Energy gap
- TaGe0.5Si1.5: 0 eV
- K₂Ag₂GeSe₄: 2.0 eV